{"formula": "InSb (F-43m, zincblende)", "source": "measured", "zone-centre TO phonon [cm⁻¹]": 179}
{"formula": "CdSe (hexagonal, E1, in the basal plane, 300 K)", "source": "measured", "zone-centre TO phonon [cm⁻¹]": 169}
{"formula": "CsI", "source": "measured", "zone-centre TO phonon [cm⁻¹]": 63.71}
{"formula": "Si (bulk Si reference value)", "source": "measured", "zone-centre TO phonon [cm⁻¹]": 521}
{"formula": "Ge (Fd-3m, diamond)", "source": "measured", "zone-centre TO phonon [cm⁻¹]": 303}
{"formula": "NH4Cl (Phase III (ordered CsCl type), 170 K)", "source": "measured", "zone-centre TO phonon [cm⁻¹]": 182}
{"formula": "CsBr (Pm-3m, film, CsCl structure, 298 K)", "source": "measured", "zone-centre TO phonon [cm⁻¹]": 73.5}
{"formula": "ZnS0.597Se0.403 (lower-frequency of two TO modes)", "source": "measured", "zone-centre TO phonon [cm⁻¹]": 214}
{"formula": "Mg0.56Zn0.44O (film, cubic, lower-frequency, weaker of two TO modes)", "source": "measured", "zone-centre TO phonon [cm⁻¹]": 385}
{"formula": "GaN (film, cubic (c-GaN), 0.6 um film on GaAs(001), 298 K)", "source": "measured", "zone-centre TO phonon [cm⁻¹]": 555}
{"formula": "AgCl (low temperature)", "source": "measured", "zone-centre TO phonon [cm⁻¹]": 120}
{"formula": "Hg0.91Mn0.09Te (192 K)", "source": "measured", "zone-centre TO phonon [cm⁻¹]": 118}
{"formula": "Si", "source": "measured", "zone-centre TO phonon [cm⁻¹]": 520}
{"formula": "AlN (P63mc, wurtzite, A1)", "source": "measured", "zone-centre TO phonon [cm⁻¹]": 609.6}
{"formula": "LiH (7Li isotope)", "source": "measured", "zone-centre TO phonon [cm⁻¹]": 587}
{"formula": "BN (F-43m, polycrystal, zincblende, polished compact, damped oscillator fit)", "source": "measured", "zone-centre TO phonon [cm⁻¹]": 1065}
{"formula": "LiH (7Li isotope)", "source": "measured", "zone-centre TO phonon [cm⁻¹]": 588}
{"formula": "Ga0.508In0.492P (film, InP-like mode, partially ordered alloy, 298 K)", "source": "measured", "zone-centre TO phonon [cm⁻¹]": 328}
{"formula": "PbS (Fm-3m, NaCl type, 77 K)", "source": "measured", "zone-centre TO phonon [cm⁻¹]": 67}
{"formula": "MgO (Fm-3m, rocksalt)", "source": "measured", "zone-centre TO phonon [cm⁻¹]": 393}
{"formula": "ZnO (P63mc, film, wurtzite, A1, three-layer nanocrystalline film)", "source": "measured", "zone-centre TO phonon [cm⁻¹]": 383.02}
{"formula": "GaN (P63mc, wurtzite, E1, bulk)", "source": "measured", "zone-centre TO phonon [cm⁻¹]": 559}
{"formula": "ZnO (P63mc, wurtzite, E1)", "source": "measured", "zone-centre TO phonon [cm⁻¹]": 414}
{"formula": "CdSe (P63mc, wurtzite, A1)", "source": "measured", "zone-centre TO phonon [cm⁻¹]": 166.5}